{"formula": "Mg (P63/mmc)", "source": "measured", "Debye temperature [K]": 410}